Experimental results

- HfB2: resistivity (experimental) 12 μΩ cm
- Al (293 K): resistivity (experimental) 2.78 μΩ cm
- NbSi2 (P6222, C40): resistivity (experimental) 50.4 μΩ cm
- TaC (approximate value, very pure stoichiometric carbide, 298 K): resistivity (experimental) 50 μΩ cm
- Na (298 K): resistivity (experimental) 4.63 μΩ cm
- Fe0.507Co0.471V0.022: resistivity (experimental) 28 μΩ cm
- MoSi2 (bulk): resistivity (experimental) 21.6 μΩ cm
- Tm (ideal, residual resistivity subtracted, 295 K): resistivity (experimental) 62 μΩ cm
- Li (conductivity, 86 K): resistivity (experimental) 1.34 μΩ cm
- Rb (conductivity, solid, 273 K): resistivity (experimental) 11.6 μΩ cm
- Fe0.990Ni0.010 (99 wt% Fe, 273 K): resistivity (experimental) 10.9 μΩ cm
- Al (bulk metal): resistivity (experimental) 2.7 μΩ cm
- Ag (80 K): resistivity (experimental) 0.289 μΩ cm
- Tc (hcp, 298 K): resistivity (experimental) 18.5 μΩ cm
- U3Si (673 K): resistivity (experimental) 72 μΩ cm
- Ti2GeC (300 K): resistivity (experimental) 30 μΩ cm
- Cr (273 K): resistivity (experimental) 12.1 μΩ cm
- Bi (electrical conductivity, 273 K): resistivity (experimental) 108 μΩ cm
- Cu0.140Ni0.860 (polycrystal, 350 K): resistivity (experimental) 27.6 μΩ cm
- Nd (α, dhcp, 298 K): resistivity (experimental) 64.3 μΩ cm
- Nb2Al: resistivity (experimental) 137.9 μΩ cm
- Be (273 K): resistivity (experimental) 3.57 μΩ cm
- Fe (473 K): resistivity (experimental) 21.76 μΩ cm
- U (α, along a, 273 K): resistivity (experimental) 39 μΩ cm
- ThC (NaCl type, 298 K): resistivity (experimental) 25 μΩ cm
- W (2673 K): resistivity (experimental) 85 μΩ cm
- Mo (film, thin film after annealing at 350 C): resistivity (experimental) 14 μΩ cm
- Hf (as-deposited crystal bar, 0.7% Zr, 873 K): resistivity (experimental) 106 μΩ cm
- Cu (soft standard copper, 288 K): resistivity (experimental) 1.72 μΩ cm
- Ni (1200 K): resistivity (experimental) 45.5 μΩ cm
- In: resistivity (experimental) 8.368 μΩ cm
- K (200 K): resistivity (experimental) 4.27 μΩ cm